Reported measurements

As measured, Si3N4 (amorphous, transparency range) is found to have a refractive index of 2.
MgCO3(H2O)5 (P21/m, at 589 nm, lansfordite, greatest principal value) was studied experimentally, and its refractive index equals 1.507.
MnHAsO4(H2O) (P21/c, at 589 nm, krautite, greatest principal value) was studied experimentally, and its refractive index equals 1.686.
As measured, H2O (at 3200 nm, ice, 180 K) is found to have a refractive index of 1.86.
Co(UO2)2(AsO4)2(H2O)8 (at 589 nm, metakirchheimerite, along c) was studied experimentally, and its refractive index equals 1.617.
As measured, Si (nominal over transparency range) is found to have a refractive index of 3.42.
As measured, Y3Al5O12 (Ia-3d, at 700 nm, garnet) is found to have a refractive index of 1.8258.
TlAl(SO4)2(H2O)12 (at 431 nm, alum, 283 to 296 K) was studied experimentally, and its refractive index equals 1.5108.